As measured, Pr (Im-3m, polycrystal, bcc, for Zn, 1095 to 1195 K) is found to have an activation energy of diffusion of 27 kcal/mol.